Reported measurements

Q: What Curie temperature has been measured for La0.75Ca0.25MnO3 (film, oxygen-16 sample)?
A: 231.5 K.

Task: give the experimental result for HoAl (orthorhombic).
Answer: Curie temperature 26 K